Si ((111) face, n-type Si, type A epitaxial NiSi2 (same orientation as substrate), with NiSi2) | lab-measured | Schottky barrier for electrons 0.65 eV
Ge (with In, 300 K) | lab-measured | Schottky barrier for electrons 0.64 eV
Si (n-type, typical value, with Mo) | lab-measured | Schottky barrier for electrons 0.68 eV